Measured properties

formula & method & linear thermal expansion coefficient [10⁻⁶/K] \\
\hline
Al2O3 (along c, 473 K) & experiment & 8.2 \\
InAs & experiment & 5.2 \\
BaYCo2O6 (double perovskite, oxygen-deficient (O6-delta), wide-range average, may include chemical expansion, 303 to 1123 K) & experiment & 17.8 \\
Zr0.70V1.33Mo0.67O6.73 (Pa-3, cubic, 163 to 673 K) & experiment & -3.75 \\
Al (Fm-3m, fcc, commercial purity, 99.5%, 293 to 373 K) & experiment & 23.5 \\
Al2O3 (ceramic, approximate mean over range, 298 to 1523 K) & experiment & 8.5 \\
Ba3Pr3Co2Fe2Cu2O18 (double perovskite, oxygen-deficient (O6-delta), wide-range average, may include chemical expansion, 303 to 1123 K) & experiment & 16.6 \\
Al2O3 (R-3c, sapphire, along c, 298 K) & experiment & 5.3 \\
Hf (polycrystal, iodide crystal bar, 273 to 1273 K) & experiment & 5.9 \\
Be17Ta2 (provisional recommended values, ±10%, 1700 K) & experiment & 17.8 \\
Al6Si2O13 (ceramic, mullite, substrate ceramic, 298 to 573 K) & experiment & 4 \\
W (approximate) & experiment & 4.6 \\
ZrW2O8 (P212121, γ) & experiment & -1 \\
Mg2Al4Si5O18 (ceramic, cordierite, 293 to 1273 K) & experiment & 1.7 \\
U (polycrystal, orthorhombic, 900 K) & experiment & 27.7 \\
CaMg0.7Al0.6Si1.7O6 (clinopyroxene, along b) & experiment & 13.3 \\